Values from experiment

As measured, Si (Fd-3m, diamond) is found to have a band gap of 1.08 eV. As measured, Mg0.15Zn0.85O (P63mc, film, wurtzite, approximate value) is found to have a band gap of 3.56 eV. As measured, Bi (monolayer, planar honeycomb bonded to SiC(0001), topologically nontrivial gap) is found to have a band gap of 0.8 eV. As measured, Ta2O5 (300 K) is found to have a band gap of 4.2 eV. As measured, HgCr2Se4 (Fd-3m, spinel, optical measurements, 78 K) is found to have a band gap of 0.44 eV. HgBr2 (end member of Hg(BrxI1-x)2) was studied experimentally, and its band gap equals 3.5 eV. As measured, Tl2O3 (Ia-3, avicennite) is found to have a band gap of 1.6 eV. As measured, CdTe (direct, approximate value) is found to have a band gap of 1.4 eV. As measured, Cu2ZnSnSe4 (film, approximate literature consensus, reported values scatter) is found to have a band gap of 1.0 eV. As measured, CdSb (Pbca, orthorhombic, indirect) is found to have a band gap of 0.49 eV. As measured, EuS is found to have a band gap of 1.64 eV. As measured, Si (100 K) is found to have a band gap of 1.17 eV. Cs2LiYBr6 was studied experimentally, and its band gap equals 5.7 eV. As measured, ZnO (film, n+ doped layer) is found to have a band gap of 3.2 eV. As measured, Si (open-framework Si24, quasidirect) is found to have a band gap of 1.3 eV. SiC (F-43m, 3C, 300 K) was studied experimentally, and its band gap equals 2.4 eV. Si (Fd-3m, type II clathrate, guest-free clathrate, approximate, direct and indirect nearly degenerate) was studied experimentally, and its band gap equals 1.9 eV. As measured, Fe2O3 (α, indirect, 300 K) is found to have a band gap of 2.2 eV. As measured, CuSbSe2 (approximate) is found to have a band gap of 1.1 eV. As measured, CdCr2Se4 (Fd-3m, spinel) is found to have a band gap of 1.32 eV. As measured, NaTaO3 (perovskite, doped with 5% Bi) is found to have a band gap of 3.53 eV. CdTe (F-43m, sphalerite, direct, 298 K) was studied experimentally, and its band gap equals 1.44 eV. CsCdDySe3 ((010) face, orthorhombic) was studied experimentally, and its band gap equals 2.57 eV. As measured, TiO2 (P42/mnm, rutile) is found to have a band gap of 3.1 eV.